Laboratory data

## KAlSi3O8 (orthoclase, for K, 772 to 1073 K)
Experimental results
activation energy of diffusion: 285 kJ/mol

## Ti (polycrystal, β, second term (Q2) of two-exponential fit, for Ta, 1187 to 1873 K)
Experimental results
activation energy of diffusion: 140.3 kJ/mol

## Cu (for Ni)
Experimental results
activation energy of diffusion: 243 kJ/mol

## Fe (γ, for H, 1184 to 1667 K)
Experimental results
activation energy of diffusion: 50.02 kJ/mol

## Li (for Na, 317 to 435 K)
Experimental results
activation energy of diffusion: 52 kJ/mol

## Nb2O5 (for Nb, 773 to 1173 K)
Experimental results
activation energy of diffusion: 118.1 kJ/mol

## W (for U, 1973 to 2473 K)
Experimental results
activation energy of diffusion: 433.2 kJ/mol

## Al (for Ag, 615 to 883 K)
Experimental results
activation energy of diffusion: 117.2 kJ/mol